compound & method & cohesive energy [eV per atom] \\
\hline
CdF2 & experiment & 3.3 \\